Experiment gives Y2O3 (Nd-doped, 2.7e20 Nd per cm3, 198 K) a density of 5.066 g/cm³. Experiments find that Sr(NO2)2(H2O) (273 K) has a density of 2.408 g/cm³. Experiments find that Fe2(TeO3)2SO4(H2O)3 (poughite) has a density of 3.76 g/cm³. Experiments find that Ni0.9967O (rhombohedral, X-ray density, fully oxidised Ni foil, 299 K) has a density of 6.842 g/cm³. Experiments find that CoAs3 (skutterudite) has a density of 6.79 g/cm³. Experiments find that MgAl2(PO4)2(OH)2 (lazulite, calculated from X-ray cell) has a density of 3.14 g/cm³. Experiment gives CaMn2(BeSiO4)3 (trimerite) a density of 3.47 g/cm³. Experiment gives LuGaO3 a density of 8.8 g/cm³. Experiment gives Cs2Hg6Se7 (tetragonal, X-ray density) a density of 7.41 g/cm³. Experiments find that Cr (commercial metal, 95% Cr) has a density of 7.19 g/cm³. Experiment gives MnMoO4 (monoclinic, 298 K) a density of 4.05 g/cm³. Experiments find that Ba3MnNb2O9 (ceramic, pseudocubic perovskite) has a density of 6.337 g/cm³. Experiment gives Cu0.805Zn0.195 (α (fcc), 80-20 brass by weight, 298 K) a density of 8.6 g/cm³. Experiments find that Na0.91Ca0.09Al1.09Si2.91O8 (albite) has a density of 2.61 g/cm³. Experiments find that PbCO3 (Pnma, cerussite) has a density of 6.577 g/cm³. Experiment gives RbI a density of 3.57 g/cm³. Experiment gives Ni (electroformed) a density of 8.9 g/cm³. Experiments find that NaB14.84 (calculated from the unit cell) has a density of 2.398 g/cm³. Experiments find that AlSb (F-43m, zincblende) has a density of 4.25 g/cm³. Experiment gives Ni (initial density of shock samples) a density of 8.87 g/cm³. Experiment gives PbCu2(SeO3)3 (triclinic, calculated from X-ray cell) a density of 5.61 g/cm³. Experiments find that (K0.8Na0.05Rb0.06)2(Al0.6Li0.4)4(Li0.9)2(Al0.4Si3.6)2O20((OH)0.24F0.75)4 (C2/c, lepidolite 2M1, from X-ray cell) has a density of 2.724 g/cm³. Experiment gives SiO2 (amorphous, film, thermal oxide grown in dry O2) a density of 2.27 g/cm³. Experiments find that CaTiZr3O9 (calzirtite) has a density of 5.01 g/cm³.